composition & method & density [g/cm³] \\
\hline
Gd3Ga5O12 (Ia-3d, garnet) & experiment & 7.05 \\
KClO4 (298 K) & experiment & 2.5298 \\
KBr (cubic) & experiment & 2.75 \\
GaSb (solid at melting point, 985 K) & experiment & 5.6 \\
CuI (F-43m, marshite, given as specific gravity) & experiment & 5.6 \\
Mg3B7O13Cl (boracite, orthorhombic) & experiment & 2.9 \\
CaSO4(H2O)2 (alabaster, massive) & experiment & 2.3 \\
Sn (tetragonal, 293 K) & experiment & 7.28 \\
WS2 (tungstenite) & experiment & 7.75 \\
Al (polycrystal, 99.5% pure, as cast) & experiment & 2.7 \\
TlTeVO5 (Pna21, calculated from X-ray cell) & experiment & 6.103 \\
Na4Sn3S8 (monoclinic, directly measured) & experiment & 3.23 \\
NaAl8V10O38(H2O)30 (P2/m, vanalite, calculated from X-ray cell) & experiment & 2.15 \\
GdF3 (Pnma, orthorhombic YF3 type, X-ray density) & experiment & 7.047 \\
AmH3 (hexagonal) & experiment & 9.76 \\
Mg(OH)2 (brucite, 298 K) & experiment & 2.37 \\
Be3Al2Si6O18 (beryl, emerald) & experiment & 2.71 \\
RuP4 (P-1, h (triclinic), 298 K) & experiment & 4.84 \\
Ba(Ca0.33Nb0.67)O3 (perovskite-type) & experiment & 5.903 \\
Tm (298 K) & experiment & 9.2 \\
PuO2F2 (rhombohedral) & experiment & 6.5 \\
Cd & experiment & 8.749 \\
WOCl4 (I4, tetragonal) & experiment & 3.971 \\
K2Cr2O7 (P21/c, β) & experiment & 2.56 \\
CaZn2(PO4)2(H2O)2 (scholzite, calculated from X-ray cell) & experiment & 3.14 \\
Al2SiO5 (sillimanite, mineral specific gravity) & experiment & 3.23 \\
Na2B5O8(OH)(H2O) (biringuccite) & experiment & 2.3 \\
CdAl2Te4 (defect chalcopyrite, structure assignment uncertain) & experiment & 5.1 \\
MgCO3 (R-3c, magnesite, approximate specific gravity of mineral) & experiment & 3.05 \\
Na2ZnB3P2O11(OH)(H2O)0.67 (hexagonal, calculated from X-ray cell) & experiment & 2.683 \\
Na2CuP1.5As0.5O7 (C2/c, powder, β-Na2CuP2O7 type, X-ray density, 298 K) & experiment & 3.22 \\
Zn3Pb3TeV2O14 (cheremnykhite, orthorhombic) & experiment & 6.44 \\